Measured properties

- HgI2 (P42/nmc): unit cell (measured) a = 4.37 Å, c = 12.443 Å